FeTiO3 (R-3, ilmenite) | experimental | unit cell a = 5.08 Å, c = 14.03 Å
NaOH(H2O)4 (β, 118 K) | experimental | unit cell a = 6.237 Å, b = 6.288 Å, c = 13.121 Å
KFeS2 (hexagonal) | experimental | unit cell a = 13.041 Å, c = 5.403 Å
AgGaGe5Se12 (orthorhombic γ-phase) | experimental | unit cell a = 12.414 Å